| compound | unit cell, measured |
|---|---|
| GaSe (P63/mmc) | a = 3.74 Å, c = 15.92 Å |
| ZrO2 (monoclinic) | a = 5.15 Å, b = 5.21 Å, c = 5.31 Å |
| In2O3 (film, cubic, Mo-doped, 5 at.% Mo/In in solution, minor MoO3 phase present) | a = 10.12 Å |
| LiCd3 (hcp, disordered) | a = 3.09 Å, c = 4.9 Å |
| Mg2(B4O5(OH)4)2(H2O) (halurgite) | a = 13.25 Å, b = 7.6 Å, c = 13.2 Å |
| H2 (P63/mmc, hcp, para-hydrogen) | a = 3.75 Å |
| Sr0.99Eu0.01AlSiN3 (CaAlSiN3 type) | a = 9.84 Å, b = 5.76 Å, c = 5.18 Å |
| La0.9Ru3B2 (P6/mmm, hexagonal CeCo3B2 type) | a = 5.61 Å, c = 3.01 Å |
| NaFe3(SO4)2(OH)6 (R-3m, natrojarosite, synthetic, 200 C sample) | a = 7.32 Å, c = 16.59 Å |
| Na0.58WO3 (powder, Na content inferred from lattice constant calibration curve) | a = 3.83 Å |
| LaCl3(H2O)7 (pseudomonoclinic A-centred cell, Z=4, 298 K) | b = 10.6 Å |
| DyCo0.6Ni0.4 (I41/amd, MoB type) | a = 3.9 Å, c = 20.84 Å |
| La2Co7 (P63/mmc, α, Ce2Ni7 type) | a = 5.1 Å, c = 24.51 Å |
| Al0.2Ga0.8N (film, wurtzite, strained 1.6 um epitaxial film on silicon, Al content from EDX) | a = 3.18 Å, c = 5.15 Å |
| Bi2Sr2CaCu2O8 (2212) | a = 5.4 Å, b = 5.42 Å, c = 30.93 Å |
| La1.85Ba0.15CuO4 (I4/mmm, tetragonal) | a = 3.78 Å, c = 13.25 Å |
| NaTaO3 (perovskite, cubic perovskite cell) | a = 3.89 Å |
| Mn (I-43m, α (A12)) | a = 8.87 Å |
| WO3 (monoclinic) | a = 7.27 Å, b = 7.5 Å |
| CsMn4Cl9 (I41/a) | a = 11.62 Å, c = 10.28 Å |
| K2Hg3Sn2S8 (α, orthorhombic) | b = 9.85 Å |
| MgSiO3 (enstatite (orthorhombic)) | a = 18.23 Å, b = 8.81 Å, c = 5.18 Å |
| NdN (Fm-3m, NaCl type, structure type probable) | a = 5.14 Å |
| CaO | a = 4.8 Å |